Experiments find that Ta (bcc) has a work function of 4.1 eV.
Experiments find that NbN (1950 K) has a work function of 3.9 eV.